Experiment gives Pr(NO3)3 (298 K) a formation enthalpy of -293.8 kcal/mol.
Experiments find that Ce2S3 (298 K) has a formation enthalpy of -284 kcal/mol.
Experiments find that SbF3 has a formation enthalpy of -210.6 kcal/mol.
Experiment gives MgSiO3 (clinoenstatite) a formation enthalpy of -370.3 kcal/mol.
Experiments find that HgO (hexagonal, red form) has a formation enthalpy of -21.4 kcal/mol.
Experiments find that KHF2 has a formation enthalpy of -219.43 kcal/mol.
Experiments find that TiO2 (298 K) has a formation enthalpy of -226 kcal/mol.
Experiment gives H2NSO3H (298 K) a formation enthalpy of -161.3 kcal/mol.
Experiment gives Al6Si2O13 (mullite, 298 K) a formation enthalpy of -1632.8 kcal/mol.
Experiment gives NH4HSO4 a formation enthalpy of -244.6 kcal/mol.
Experiments find that Lu2O3 (body-centred cubic, 298.15 K) has a formation enthalpy of -448.9 kcal/mol.
Experiments find that Ag2SO4 (II, 298 K) has a formation enthalpy of -170.5 kcal/mol.
Experiments find that Co9S8 (298 K) has a formation enthalpy of -192 kcal/mol.
Experiments find that KUCl5 (298 K) has a formation enthalpy of -353.3 kcal/mol.
Experiments find that Mn3(PO4)2 (298 K) has a formation enthalpy of -771 kcal/mol.
Experiments find that La2O3 (hexagonal, 298 K) has a formation enthalpy of -428.6 kcal/mol.
Experiment gives NiSi2 (298 K) a formation enthalpy of -20.85 kcal/mol.
Experiments find that NiSO4(H2O)6 (green, 298 K) has a formation enthalpy of -644.98 kcal/mol.
Experiments find that NiTe (298 K) has a formation enthalpy of -8.52 kcal/mol.
Experiments find that FeTe0.9 (298 K) has a formation enthalpy of -5.5 kcal/mol.
Experiment gives NaBr a formation enthalpy of -85.71 kcal/mol.
Experiments find that HgI2 has a formation enthalpy of -25 kcal/mol.
Experiment gives TmH2 (from dissociation pressures) a formation enthalpy of -53.8 kcal/mol.
Experiments find that KI (Fm-3m, rock salt) has a formation enthalpy of -78 kcal/mol.
Experiments find that Li2B4O7 (298 K) has a formation enthalpy of -804 kcal/mol.
Experiment gives PuCl3 (298 K) a formation enthalpy of -230.1 kcal/mol.
Experiment gives KI (Fm-3m, NaCl structure, 298 K) a formation enthalpy of -78.3 kcal/mol.
Experiments find that HgCl2 has a formation enthalpy of -53.2 kcal/mol.
Experiment gives LiF (Fm-3m, rock salt) a formation enthalpy of -146 kcal/mol.
Experiments find that Mn(OH)2 (298 K) has a formation enthalpy of -166.2 kcal/mol.
Experiment gives GaAs (F-43m, zincblende, 300 K) a formation enthalpy of -18 kcal/mol.
Experiment gives CaAl2Si2O8 (P-1, anorthite, 298.15 K) a formation enthalpy of -1007.8 kcal/mol.